Experimental results

- Si (donor, for Ag): defect level above the valence band (lab-measured) 0.405 eV
- Si (double donor, Te+/Te2+ (A-center), optical threshold, approximate, for Te): defect level above the valence band (lab-measured) 0.73 eV
- Ge (substitutional Cu, acceptor, 0/- transition, for Cu, 22 K): defect level above the valence band (lab-measured) 0.037 eV
- SiC (P63mc, 6H, acceptor, thermal ionisation energy, one of two values, for Sc): defect level above the valence band (lab-measured) 0.24 eV
- SiC (6H, acceptor, heavily doped (4e18 cm-3 Al), fit with microcanonical distribution including excited states, for Al): defect level above the valence band (lab-measured) 0.18 eV
- Si (acceptor, same level as measured from conduction band, for Au): defect level above the valence band (lab-measured) 0.62 eV
- GaAs (acceptor, for Ni): defect level above the valence band (lab-measured) 0.21 eV
- Ge (shallow dislocation level, for dislocation): defect level above the valence band (lab-measured) 0.1 eV
- GaAs (acceptor, for Fe, 77 to 300 K): defect level above the valence band (lab-measured) 0.52 eV
- Ge (double acceptor, upper level, quenched-in, for vacancy): defect level above the valence band (lab-measured) 0.2 eV
- Ge (first acceptor level, for Cu): defect level above the valence band (lab-measured) 0.037 eV
- GaAs (acceptor, substitutional, for Au): defect level above the valence band (lab-measured) 0.397 eV
- Si (acceptor, for Pt): defect level above the valence band (lab-measured) 0.34 eV
- Ge (acceptor, upper level of double acceptor, quenched-in, originally intrinsic sample, for vacancy): defect level above the valence band (lab-measured) 0.2 eV
- Si (hole trap H2, p-type, Nb implanted, for Nb): defect level above the valence band (lab-measured) 0.57 eV
- GaN (transition level, yellow luminescence band, hole trap H1, for carbon-oxygen complex (C on N site, O on N site)): defect level above the valence band (lab-measured) 0.85 eV
- InP (acceptor, for Zn): defect level above the valence band (lab-measured) 0.046 eV
- Si (donor, p-type, for Pt): defect level above the valence band (lab-measured) 0.35 eV
- GaAs (acceptor, for Co): defect level above the valence band (lab-measured) 0.16 eV
- GaAs (F-43m, zincblende, acceptor, for Cu): defect level above the valence band (lab-measured) 0.14 eV
- Ge (edge of dislocation valence band, deformed p-type crystal, for dislocation, 77 K): defect level above the valence band (lab-measured) 0.1 eV
- Si ((+/0) transition, after 20 MeV Br ion then 110 keV electron irradiation, for divacancy): defect level above the valence band (lab-measured) 0.23 eV
- GaP (A center, thermal energy, for Cu, 0 K): defect level above the valence band (lab-measured) 0.5 eV
- GaP (acceptor, for Co): defect level above the valence band (lab-measured) 0.41 eV